As measured, LiOH is found to have a melting point of 470 °C.
EuBr2 was studied experimentally, and its melting point equals 683 °C.
As measured, SrBr2 (anhydrous, after loss of water from hexahydrate) is found to have a melting point of 643 °C.
As measured, GeH3AsH2 is found to have a melting point of -115 °C.
Pb(BO2)2 (anhydrous) was studied experimentally, and its melting point equals 500 °C.
K2.5Bi8.5Se14 was studied experimentally, and its melting point equals 699 °C.
As measured, BeF2 is found to have a melting point of 554 °C.
NaVO3 was studied experimentally, and its melting point equals 636 °C.